According to lab measurements, LaS2 (orthorhombic) has a unit cell of a = 8.131 Å, b = 16.34 Å, c = 4.142 Å. According to lab measurements, FePO4 (orthorhombic Cmcm, high-pressure phase recovered to ambient after shock loading) has a unit cell of a = 5.227 Å, b = 7.77 Å, c = 6.322 Å. According to lab measurements, NbC0.99 (Fm-3m, B1) has a unit cell of a = 4.47 Å. According to lab measurements, BaPtAs (P213, SrSi2-type derivative) has a unit cell of a = 6.716 Å. According to lab measurements, CaNi(CN)4(H2O)5 (orthorhombic cell) has a unit cell of a = 17.13 Å, b = 18.76 Å, c = 6.77 Å. In the laboratory, Zn0.972Cu0.028 (P63/mmc, hcp (A3), solubility limit of solid solution) shows a unit cell of a = 2.678 Å, c = 4.825 Å. According to lab measurements, LiGd(MoO4)2 (I41/a, scheelite) has a unit cell of a = 5.2 Å, c = 11.32 Å. According to lab measurements, Cu5.5SiFe4Sn12S32 (Fd-3m, cation-deficient spinel) has a unit cell of a = 10.332 Å. In the laboratory, Na3Li2AlSi2O8 (powder, orthorhombic) shows a unit cell of a = 14.104 Å, b = 14.705 Å, c = 7.064 Å. In the laboratory, Mo0.61C0.39 (hexagonal close-packed Mo lattice, nominal alloy carbon content) shows a unit cell of a = 3.004 Å, c = 4.725 Å. In the laboratory, Pd5As2 (trigonal polytype, c = 10.34 A) shows a unit cell of c = 10.34 Å. According to lab measurements, Cs2NaTmBr6 (Fm-3m, elpasolite (cubic K2NaAlF6 type)) has a unit cell of a = 11.253 Å. According to lab measurements, PbI2 (powder, hexagonal, 298 K) has a unit cell of a = 4.556 Å, c = 6.983 Å. According to lab measurements, DyFe11TiN (I4/mmm, ThMn12 type) has a unit cell of a = 8.58 Å, c = 4.81 Å. In the laboratory, TlLa5Te8 (I-43d, Th3P4 type) shows a unit cell of a = 9.69 Å. In the laboratory, Sr1.273CoO3 (2H-BaNiO3-related composite structure, c1 of CoO3 column subcell in modulated composite) shows a unit cell of c = 2.534 Å. In the laboratory, Pt3Ti (Pm-3m, L1_2) shows a unit cell of a = 3.916 Å. According to lab measurements, Zr(HAsO4)2(H2O) (powder, α) has a unit cell of a = 9.146 Å, b = 5.381 Å, c = 16.61 Å. In the laboratory, ZnIn2S4 (polytype VIb) shows a unit cell of c = 74.04 Å. According to lab measurements, NaZr2(AsO4)3 (R-3c) has a unit cell of a = 9.152 Å, c = 23.11 Å. In the laboratory, LuAsO4 (I41/amd, zircon) shows a unit cell of a = 6.949 Å, c = 6.227 Å. In the laboratory, Bi2O3 (Fm-3m, δ (cubic fluorite), 1051 K) shows a unit cell of a = 5.655 Å. According to lab measurements, Pt3Sn (Fm-3m, rustenburgite) has a unit cell of a = 3.991 Å. In the laboratory, Y2PdSi3 (powder, hexagonal, doubled AlB2-type cell) shows a unit cell of a = 8.036 Å.